{"formula": "Ba(Tm0.5Ta0.5)O3 (perovskite, (NH4)3FeF6 structure)", "source": "measured", "unit cell": "a = 8.406 Å"}
{"formula": "Pr1.106Fe4B4 (rare-earth sublattice subcell of composite structure, 298 K)", "source": "measured", "unit cell": "c = 3.53 Å"}
{"formula": "K0.5V2F6 (hexagonal tungsten bronze type)", "source": "measured", "unit cell": "a = 7.41 Å, c = 7.51 Å"}
{"formula": "CrB (orthorhombic)", "source": "measured", "unit cell": "a = 2.95 Å"}